Values from experiment

formula, source, thermal conductivity [W/(m K)]
"YBa2Cu3O7 (melt-growth-processed bulk, in the basal plane, 77 K)", measured, 20
Mn (100 K), measured, 6
"AlN (P63mc, ceramic, wurtzite, sintered with 1.5 wt% CeO additive, 1900 C)", measured, 156
"Ce (Fm-3m, fcc, 300 K)", measured, 11.4
Cu (77 K), measured, 480
"Ge0.3Si0.7 (lattice part, approximate, 300 K)", measured, 5
CaCl2(H2O)6, measured, 1.1
Cu0.978Ni0.022, measured, 130
"Bi (polycrystal, 100 K)", measured, 16
"AlN (ceramic, >99.8% pure, 373 K)", measured, 220
"LuVO4 (I41/amd, zircon type, along c)", measured, 9.77
"Sn (in the basal plane, 80 K)", measured, 102
"Cu26Ta2Sn5.5S32 (P-43n, polycrystal, colusite, lattice part, 670 K)", measured, 0.35
Si (373 K), measured, 112.1
"C (graphite, in the basal plane, 100 K)", measured, 4970
"SiO2 (quartz, along c, 366 K)", measured, 9.35
"Pb0.99965In0.00035Te0.99965I0.00035 (polycrystal, 6.6e+18 carriers per cm³, total, n-type, spark plasma sintered, 300 K)", measured, 2.4
"Cu (Fm-3m, fcc, 293 K)", measured, 364
"P (black phosphorus, along second principal lattice direction, axis not named, 298 K)", measured, 28.1
"Cd (pure, redistilled, cast, 103 K)", measured, 101
KGd(WO4)2 (Yb-doped), measured, 3.3
NaClO3 (273 K), measured, 1.13
"H2 (solid, solid, para with 0.5% ortho, 4 K)", measured, 200
VN0.75 (1273 K), measured, 15.6